Reported measurements

formula & method & Poisson's ratio \\
\hline
Pt64Ni16P20 (amorphous) & experiment & 0.42 \\
Al & experiment & 0.353 \\
TaC (Fm-3m, NaCl type) & experiment & 0.24 \\
Th0.977Ca0.023O1.977 (ceramic, ThO2 + 0.5 wt% CaO, sintered, 1173 K) & experiment & 0.285 \\
SiC (ceramic, hot-pressed, 0% open porosity) & experiment & 0.16 \\
Pt (293 K) & experiment & 0.377 \\
Mg (P63/mmc, hcp (A3)) & experiment & 0.277 \\
Sn (tetragonal, 298 K) & experiment & 0.33 \\
Bi0.5Sb1.5Te3 (initial sample before powdering, 4 mass% excess Te) & experiment & 0.292 \\
SiO2 (amorphous, fused silica, 99.99% pure, 296 K) & experiment & 0.17 \\
Ag (polycrystal, commercially pure, 298 K) & experiment & 0.37 \\
Ni (220 K) & experiment & 0.293 \\
Ge ((100) face, in-plane ratio, from elastic compliances, along [100]) & experiment & 0.273 \\
Pr (polycrystal, 298 K) & experiment & 0.31 \\
BaTiO3 (polycrystal, tetragonal, polycrystal average from single-crystal data, 293 K) & experiment & 0.332 \\
Fe (polycrystal) & experiment & 0.279 \\